Measured properties

Experiment gives Al2O3 (R-3c, ceramic, corundum, brick, density 3750 kg/m3, 873.15 K) a thermal conductivity of 6.5 W/(m K).

Experiments find that W (573 K) has a thermal conductivity of 133 W/(m K).

Experiment gives Pd (293 K) a thermal conductivity of 72 W/(m K).

Experiment gives Bi (300 K) a thermal conductivity of 8.1 W/(m K).

Experiments find that MgAl2O4 (spinel, 299.6 K) has a thermal conductivity of 25 W/(m K).

Experiment gives Au0.703Cu0.297 (273 K) a thermal conductivity of 56 W/(m K).

Experiments find that Au (80 K) has a thermal conductivity of 332 W/(m K).

Experiments find that Ge (173 K) has a thermal conductivity of 133 W/(m K).

Experiment gives Ru (polycrystal, 1000 K) a thermal conductivity of 98 W/(m K).

Experiment gives Be (1073 K) a thermal conductivity of 88 W/(m K).

Experiment gives Pt0.442Rh0.558 (400 K) a thermal conductivity of 52 W/(m K).

Experiments find that SiC (highest value, 298 K) has a thermal conductivity of 490 W/(m K).